{"formula": "Li2SO4(H2O) (0° Y-cut, thickness mode)", "source": "measured", "piezoelectric coefficient d22 [pC/N]": 16}